Forbidden gap
- Ti3Au: 0 eV
- cesium hexabromotitanate: 1.8 eV